Reported measurements

C (graphite, 293 K) by measurement -> elastic constant C13 15 GPa
Te (trigonal, constant electric field) by measurement -> elastic constant C13 24.9 GPa
MgSiO3 (enstatite (orthorhombic)) by measurement -> elastic constant C13 54 GPa
GaSe by measurement -> elastic constant C13 12 GPa
ZnS (P63mc, wurtzite (2H), 298 K) by measurement -> elastic constant C13 45 GPa
GaN (P63mc, wurtzite) by measurement -> elastic constant C13 106 GPa
GaSe by measurement -> elastic constant C13 12.1 GPa
GaN (hexagonal) by measurement -> elastic constant C13 106 GPa
Mg1.84Fe0.16SiO4 (olivine) by measurement -> elastic constant C13 71.6 GPa
Cd (P63/mmc, hcp, 300 K) by measurement -> elastic constant C13 40.53 GPa
SiC (6H) by measurement -> elastic constant C13 52 GPa
Hf by measurement -> elastic constant C13 66 GPa
CsH2AsO4 (tetragonal) by measurement -> elastic constant C13 1.33 GPa
Co (P63/mmc, hcp, adiabatic, 298 K) by measurement -> elastic constant C13 102.7 GPa
V2O3 (273 K) by measurement -> elastic constant C13 150 GPa
Zn (P63/mmc, hcp, 670 K) by measurement -> elastic constant C13 50.2 GPa
Zr (P63/mmc, α) by measurement -> elastic constant C13 65.4 GPa
Ti (P63/mmc, α, hexagonal close-packed, adiabatic, 298 K) by measurement -> elastic constant C13 69 GPa
HIO3 (293 K) by measurement -> elastic constant C13 11.7 GPa
La3Ga5SiO14 (P321, langasite, 293 K) by measurement -> elastic constant C13 95.6 GPa
In (tetragonal, 293 K) by measurement -> elastic constant C13 40.5 GPa
KMg3AlSi3O10(OH)2 (phlogopite, natural crystal, monoclinic treated as hexagonal, 298 K) by measurement -> elastic constant C13 15.2 GPa
FeSO4(H2O)7 (monoclinic, unique axis along z) by measurement -> elastic constant C13 20.8 GPa
Y (hexagonal, 75 K) by measurement -> elastic constant C13 18 GPa
Be2SiO4 (R-3, phenacite, 298 K) by measurement -> elastic constant C13 136 GPa
Mg (hcp) by measurement -> elastic constant C13 21.4 GPa
H2O (hexagonal ice) by measurement -> elastic constant C13 5.82 GPa
Hf (hexagonal, adiabatic, 298 K) by measurement -> elastic constant C13 66.1 GPa
Ru (hexagonal, 298 K) by measurement -> elastic constant C13 168.2 GPa
NH4H2AsO4 (293 K) by measurement -> elastic constant C13 18.38 GPa
NaNO2 by measurement -> elastic constant C13 15.6 GPa
YLiF4 by measurement -> elastic constant C13 52.6 GPa